{"formula": "Mg", "source": "experimental", "Poisson's ratio": 0.3}
{"formula": "Al (polycrystal, Hill average of single-crystal elastic constants, 298 K)", "source": "experimental", "Poisson's ratio": 0.34}
{"formula": "PbS (300 K)", "source": "experimental", "Poisson's ratio": 0.28}
{"formula": "SiC (ceramic, representative engineering ceramic)", "source": "experimental", "Poisson's ratio": 0.17}
{"formula": "Al2O3 (ceramic, 99.9% Al2O3, density 3.92 g/cm3)", "source": "experimental", "Poisson's ratio": 0.22}
{"formula": "Ag", "source": "experimental", "Poisson's ratio": 0.36}
{"formula": "SiC (ceramic, ceramic grade SiC-1)", "source": "experimental", "Poisson's ratio": 0.17}
{"formula": "NaCl (halite, isotropic polycrystal average)", "source": "experimental", "Poisson's ratio": 0.25}
{"formula": "Ti (commercially pure)", "source": "experimental", "Poisson's ratio": 0.32}
{"formula": "MnO (Fm-3m, rock salt, from stiffness constants, along [100])", "source": "experimental", "Poisson's ratio": 0.35}
{"formula": "Sr (fcc)", "source": "experimental", "Poisson's ratio": 0.3}
{"formula": "Si3N4 (ceramic, hot isostatically pressed, 298 K)", "source": "experimental", "Poisson's ratio": 0.23}
{"formula": "Cu (film, thin-film value used as simulation input)", "source": "experimental", "Poisson's ratio": 0.35}
{"formula": "Y", "source": "experimental", "Poisson's ratio": 0.27}
{"formula": "Al (isotropic aggregate, 293 K)", "source": "experimental", "Poisson's ratio": 0.34}
{"formula": "InP (F-43m, zincblende, transverse strain along [1-10], derived from measured elastic constants, along [001], 300 K)", "source": "experimental", "Poisson's ratio": 0.36}
{"formula": "ZnO (ceramic, 1.8% porosity, 298 K)", "source": "experimental", "Poisson's ratio": 0.35}
{"formula": "Sm (rhombohedral)", "source": "experimental", "Poisson's ratio": 0.28}
{"formula": "Sc (hcp)", "source": "experimental", "Poisson's ratio": 0.28}
{"formula": "GaN (P63mc, wurtzite)", "source": "experimental", "Poisson's ratio": 0.23}
{"formula": "AlN (ceramic, hot pressed without additives, near theoretical density)", "source": "experimental", "Poisson's ratio": 0.24}
{"formula": "BeO", "source": "experimental", "Poisson's ratio": 0.23}
{"formula": "C (Fd-3m, diamond)", "source": "experimental", "Poisson's ratio": 0.08}
{"formula": "C (diamond, standard value for indenter tip)", "source": "experimental", "Poisson's ratio": 0.07}
{"formula": "V (Im-3m, bcc, commercial purity, softer grade)", "source": "experimental", "Poisson's ratio": 0.36}
{"formula": "AuSn (P63/mmc, polycrystal, δ)", "source": "experimental", "Poisson's ratio": 0.3}
{"formula": "Ni (Fm-3m, fcc)", "source": "experimental", "Poisson's ratio": 0.29}
{"formula": "RbI (Fm-3m, rock salt, Hill average of measured single-crystal constants, 298 K)", "source": "experimental", "Poisson's ratio": 0.3}
{"formula": "BeO (P63mc, wurtzite, Hill average of single-crystal elastic constants, 298 K)", "source": "experimental", "Poisson's ratio": 0.2}
{"formula": "W (1073 K)", "source": "experimental", "Poisson's ratio": 0.3}
{"formula": "SiO2 (P41212, α-cristobalite, isotropic aggregate average from single-crystal elastic constants, 298 K)", "source": "experimental", "Poisson's ratio": -0.17}
{"formula": "SiC (P63mc, 4H)", "source": "experimental", "Poisson's ratio": 0.14}